Experimental results

As measured, Cu5As2 (at 700 nm, koutekite, R2 of anisotropic polished section) is found to have a reflectance of 40.7 %.
CoAs3 (Im-3, at 546 nm, skutterudite) was studied experimentally, and its reflectance equals 54.4 %.
As measured, Pt (film, at 10000 nm) is found to have a reflectance of 97.3 %.
As measured, HgS (at 600 nm, cinnabar, minimum) is found to have a reflectance of 27 %.
Pt (white light (3050 K source), relative to pyrite 54.5%, 298 K) was studied experimentally, and its reflectance equals 70 %.
As measured, HgSe (F-43m, at 700 nm, tiemannite) is found to have a reflectance of 28 %.
NiTeSe (at 546 nm, kitkaite, along c) was studied experimentally, and its reflectance equals 55.8 %.
Si (at 10600 nm, mainly polished surfaces, 298 K) was studied experimentally, and its reflectance equals 30 %.
Cu2O (at 590 nm) was studied experimentally, and its reflectance equals 22.5 %.
Al2SiO5 (at 10000 nm, andalusite, smooth surface) was studied experimentally, and its reflectance equals 13 %.
Si (at 750 nm) was studied experimentally, and its reflectance equals 32.8 %.
Au (at 10600 nm, mainly polished surfaces, 298 K) was studied experimentally, and its reflectance equals 98 %.
Rh (at 450 nm) was studied experimentally, and its reflectance equals 78 %.
Cu2SnS3 (P1, at 540 nm, mohite) was studied experimentally, and its reflectance equals 25.5 %.
As measured, Ag (at 400 nm, polished metal) is found to have a reflectance of 84 %.
AsS (P21/c, at 400 nm, realgar, polished section) was studied experimentally, and its reflectance equals 23.3 %.
As measured, Co3S4 (linnaeite) is found to have a reflectance of 46 %.
Fe3(SiO4)2 (at 589 nm, laihunite, natural mineral) was studied experimentally, and its reflectance equals 12.39 %.
Au0.561Ag0.439 (at 470 nm, 700 fine) was studied experimentally, and its reflectance equals 66.8 %.
As measured, HgSb4S8 (C2/c, at 640 nm, livingstonite, R2, maximum for polarised light) is found to have a reflectance of 37 %.
As measured, Ni (at 2000 nm, electrolytic, polished) is found to have a reflectance of 83.5 %.
As measured, ThO2 (thorianite, white light, natural mineral, mean value) is found to have a reflectance of 14.6 %.
As measured, Sb2Te3 (R-3m, at 700 nm, tellurantimony, R1, polished section, natural mineral) is found to have a reflectance of 65 %.
MnO(OH) (at 420 nm, manganite, maximum) was studied experimentally, and its reflectance equals 25 %.
Ge (at 619.9 nm, derived from ellipsometric dielectric constants) was studied experimentally, and its reflectance equals 49.5 %.
As measured, PbCl2 (at 33000 nm, residual-ray band) is found to have a reflectance of 6.9 %.
As measured, Rb (at 454.6 nm) is found to have a reflectance of 78.9 %.
Ag5Te3 (P6/mmm, at 640 nm, stützite, R1, polished section) was studied experimentally, and its reflectance equals 40.7 %.
As measured, Au (at 600 nm, native gold, mean of measurements, polished) is found to have a reflectance of 78.3 %.
Mn (at 413 nm) was studied experimentally, and its reflectance equals 52.8 %.
As measured, W (at 500 nm, mainly polished surfaces, 298 K) is found to have a reflectance of 49 %.
As measured, Au is found to have a reflectance of 74 %.